Fe (373 K) by measurement -> thermal conductivity 0.72 W/(cm K)
NaCl (314 K) by measurement -> thermal conductivity 0.069 W/(cm K)
C (Fd-3m, diamond, type IIa, maximum value, 80 K) by measurement -> thermal conductivity 150 W/(cm K)
Nb (at least 99.9% pure, 14 K) by measurement -> thermal conductivity 2.49 W/(cm K)
TiO2 (polycrystal, recommended value, 99.5% pure, 98% dense, 400 K) by measurement -> thermal conductivity 0.0701 W/(cm K)
S (polycrystal, rhombic (α), 350 K) by measurement -> thermal conductivity 0.00242 W/(cm K)
SiC (4H) by measurement -> thermal conductivity 3.7 W/(cm K)
Mg2SiO4 (ceramic, forsterite, 4.4% porosity, fired with clay and BaCO3 additions, 901.2 K) by measurement -> thermal conductivity 0.0331 W/(cm K)